Reported measurements

Q: What magnetic order has been measured for MnCoSi (Pnma, TiNiSi type)?
A: antiferromagnetic.